[experimental] W (ideal, residual resistivity subtracted, 273 K): resistivity = 4.8 μΩ cm
[experimental] Ag (173 K): resistivity = 0.92 μΩ cm
[experimental] MoC (fcc): resistivity = 49 μΩ cm
[experimental] Ni0.82Fe0.18 (film, thick-film limit from thickness dependence): resistivity = 18 μΩ cm
[experimental] PtSi: resistivity = 28 μΩ cm
[experimental] Mo (bcc, ideal, residual resistivity subtracted, 295 K): resistivity = 5.3 μΩ cm
[experimental] Ni0.744Fe0.214Cr0.042 (75.5Ni-20.7Fe-3.8Cr by weight, slowly cooled): resistivity = 65 μΩ cm
[experimental] C (graphite, conductivity, HOPG, in the basal plane, 298 K): resistivity = 40 μΩ cm
[experimental] Re (ideal, residual resistivity subtracted, 273 K): resistivity = 17 μΩ cm
[experimental] Ni0.81Fe0.19 (Permalloy 81Ni/19Fe): resistivity = 22 μΩ cm
[experimental] Ni (residual resistivity subtracted, 100 K): resistivity = 1 μΩ cm
[experimental] W2B5: resistivity = 19 μΩ cm
[experimental] Sb (electrical conductivity, 298 K): resistivity = 38 μΩ cm
[experimental] WO2 (monoclinic, approximate value, 300 K): resistivity = 3000 μΩ cm
[experimental] TiC (298 K): resistivity = 59 μΩ cm
[experimental] Fe0.651Ni0.349 (293 K): resistivity = 75 μΩ cm